[experimental] Al(OH)3 (at 589 nm, gibbsite, middle principal value): refractive index = 1.57
[experimental] Al2O3 (film, visible region, approximate): refractive index = 1.75
[experimental] GaP (film, visible light): refractive index = 3.45
[experimental] LiNbO3 (at 546.08 nm, grown from congruent melt, Li/Nb = 0.946, along c, 293 K): refractive index = 2.2282
[experimental] Na0.326K0.05Ca0.624Al1.624Si2.376O8 (at 589 nm, labradorite, natural sample, formula from mol% Ab-An-Or, least principal value): refractive index = 1.563
[experimental] CaWO4 (I41/a, approximate, 0.5% Ho-doped laser crystal, in the basal plane): refractive index = 1.879
[experimental] KAl3Si3O10(OH)2 (at 599.5 nm, muscovite, fast ray, thin mica sheet, in the basal plane): refractive index = 1.595
[experimental] Si (diamond, 298 K): refractive index = 3.45
[experimental] Na4SnBe2Si6O16(OH)4 (at 589.3 nm, sorensenite, Kvanefjeld sample, middle principal value): refractive index = 1.581
[experimental] Al0.4Ga0.6As (low-doped, near laser emission): refractive index = 3.32
[experimental] NaPO3 (at 589 nm, β, middle principal value): refractive index = 1.51
[experimental] CaAl2Si3O10(H2O)3 (at 589 nm, scolecite): refractive index = 1.52
[experimental] NaAlCO3(OH)2 (at 589 nm, middle principal value): refractive index = 1.542
[experimental] (UO2)2CO3(OH)2(H2O)4 (P21/c, at 589 nm, oswaldpeetersite, greatest principal value): refractive index = 1.712
[experimental] Ba2TiSi2O8 (fresnoite): refractive index = 1.775
[experimental] InP (at 1000 nm, 298 K): refractive index = 3.3265